Measured properties

Researchers measured SiC (P63mc, 7.6e+14 carriers per cm³, 6H, p-type, Hall) and found that its hole mobility is 19 cm²/(V s).
Researchers measured GaSb (film, 8e+15 carriers per cm³, undoped p-type, heteroepitaxial MBE layer, Hall, 295 K) and found that its hole mobility is 1400 cm²/(V s).
Researchers measured CdS (hexagonal, highest reported, 300 K) and found that its hole mobility is 50 cm²/(V s).
When In0.53Ga0.47As (p-type, majority carriers, 298 K) is measured, the hole mobility is 300 cm²/(V s).
When Ga0.66In0.34As (polycrystal, 1e+19 carriers per cm³, 300 K) is measured, the hole mobility is 80 cm²/(V s).
When In0.09Ga0.91N (film, Mg-doped, p-type, annealed, approximate peak value, Hall, 150 K) is measured, the hole mobility is 40 cm²/(V s).
Researchers measured SnS (1e+18 carriers per cm³, p-type, 300 K) and found that its hole mobility is 90 cm²/(V s).
Researchers measured InAs (F-43m, 77 K) and found that its hole mobility is 690 cm²/(V s).